Reported measurements

SiC by measurement -> Knoop hardness 2480 kgf/mm²
TaC (Fm-3m, NaCl type) by measurement -> Knoop hardness 1952 kgf/mm²
CdS (P63mc, greenockite) by measurement -> Knoop hardness 122 kgf/mm²
Mo2C ((0001) face, 1000 g load, average of orientations, 298 K) by measurement -> Knoop hardness 1340 kgf/mm²
MoSi2 (ceramic, 100 g load, 298 K) by measurement -> Knoop hardness 1260 kgf/mm²
ScB2 (hexagonal) by measurement -> Knoop hardness 2600 kgf/mm²
Al2O3 (sapphire, 100 g load) by measurement -> Knoop hardness 2013 kgf/mm²
KBr by measurement -> Knoop hardness 6 kgf/mm²